Fe60Pt20Si12B8 (amorphous, most probable field, low temperature (80 K or below), for Fe) by measurement -> hyperfine field 307 kOe
Y2.9Ca0.1Sn0.1Fe4.9O12 (garnet, Sn on octahedral a-site, supertransferred field, for Sn, 4.2 K) by measurement -> hyperfine field 209.5 kOe
Ni (Cu impurity in Ni host, approximate, for Cu, 1.4 K) by measurement -> hyperfine field 46 kOe
(NH4)2FeF5 (β, site 1 (80% of Fe), for Fe, 4.2 K) by measurement -> hyperfine field 396 kOe
Fe3Si (Fe site II, for Fe) by measurement -> hyperfine field 195 kOe
Fe0.958C0.042 (martensite, Fe next-nearest neighbour to octahedral C, for Fe, 298 K) by measurement -> hyperfine field 342 kOe
Fe3B (crystalline compound, lowest-field of three inequivalent Fe sites, for Fe) by measurement -> hyperfine field 230 kOe
CsFeF4 (α, for Fe, 4.2 K) by measurement -> hyperfine field 540 kOe
Sm2Fe17N2.6 (6c site, for Fe, 85 K) by measurement -> hyperfine field 413 kOe
YFe2 (Fd-3m, polycrystal, MgCu2 type, Fe site 1, easy direction [111], for Fe, 80 K) by measurement -> hyperfine field 221 kOe
Fe2O3 (α (hematite), for Fe, 298 K) by measurement -> hyperfine field 523 kOe
La0.8Sr0.2Mn0.2Fe0.8O3 (powder, Fe3+ sextet, 6% abundance, for Fe, 150 K) by measurement -> hyperfine field 505 kOe
EuF2 (saturation value, Eu2+, Eu-151, for Eu) by measurement -> hyperfine field 333 kOe
FeGe (P213, cubic B20 (FeSi type), for Fe, 16 K) by measurement -> hyperfine field 115 kOe
Co (hcp, for Co) by measurement -> hyperfine field 228 kOe
Sm (for Sm, 4.2 K) by measurement -> hyperfine field 3450 kOe
FeOOH (goethite (α), for Fe, 298 K) by measurement -> hyperfine field 384 kOe
Ba7CuFe6F34 (site 1 (8j), for Fe, 4.2 K) by measurement -> hyperfine field 450 kOe
CuCr2Se4 (Fd-3m, spinel, for Cr, 77 K) by measurement -> hyperfine field 159 kOe
Fe3O4 (tetrahedral Fe3+ site, for Fe, 298 K) by measurement -> hyperfine field 493 kOe
Lu2Fe14B (4g site, for Lu, 4.2 K) by measurement -> hyperfine field 646 kOe
Fe (dilute Xe-131 impurity in Fe, intermediate-field vacancy-associated site, implanted I-131 source, for Xe, 8 K) by measurement -> hyperfine field 1050 kOe
DyFe2H4.5 (Fd-3m, cubic C15, lower-field Dy site, about 1:1 population, for Dy, 4.2 K) by measurement -> hyperfine field 5190 kOe
FeF3 (extrapolated to 0 K, for Fe, 0 K) by measurement -> hyperfine field 622 kOe